The valence and conduction bands of Sr2CdGe2OS6 are separated by about 3.13 eV. K4GeP4S12 is known to have an energy gap of 3.0 eV.